Experimental results

By experiment, one obtains for DyCo4B a saturation moment per atom of 0.977 μB. By experiment, one obtains for La2Fe14B (4.2 K) a saturation moment per atom of 1.82 μB. By experiment, one obtains for EuO (low-temperature saturation) a saturation moment per atom of 3.5 μB. Measurements on Sm2Fe17N3 (R-3m, Th2Zn17 type, rhombohedral) yield a saturation moment per atom of 1.77 μB. Measurements on Fe2Zr (Fd-3m, polycrystal, cubic Laves, 4.2 K) yield a saturation moment per atom of 1.04 μB. By experiment, one obtains for Fe (amorphous, film, approximate, layer just under 2.3 nm thick between Y) a saturation moment per atom of 1.2 μB. By experiment, one obtains for Ho (observed saturation moment) a saturation moment per atom of 10.3 μB. Measurements on Ni2Mn1.28Co0.12In0.6 (at 5 T, martensitic state, 5 K) yield a saturation moment per atom of 0.416 μB. Measurements on Fe (bcc) yield a saturation moment per atom of 2.221 μB. Measurements on Zn0.9Co0.1O (film, dilute magnetic oxide film, printed per 3d dopant ion) yield a saturation moment per atom of 0.1 μB. Measurements on NdFe10W2 (I4/mmm, ThMn12 type, 293 K) yield a saturation moment per atom of 1.12 μB. Measurements on Mg1.2Fe1.6Ti0.2O4 (Fd-3m, polycrystal, spinel, slowly cooled from 1200 C) yield a saturation moment per atom of 0.15 μB. By experiment, one obtains for Fe0.681Mn0.070Al0.249 (Fm-3m, DO3, ordered alloy) a saturation moment per atom of 0.77 μB. Measurements on Tm (ferromagnetic moment near 0 K, easy axis, along c, 0 K) yield a saturation moment per atom of 7.14 μB. By experiment, one obtains for CuCr2Se3.8Br0.2 (at 10 kOe, 4 K) a saturation moment per atom of 0.697 μB. By experiment, one obtains for Lu6Mn23 (spontaneous magnetization) a saturation moment per atom of 0.317 μB.